Reported measurements

[experimental] Cu0.75Ni0.25 (polycrystal, annealed, nominal composition, 293 K): resistivity = 30.6 μΩ cm